Experimental results

According to lab measurements, Al (bulk metal) has a density of 2.7 g/cm³.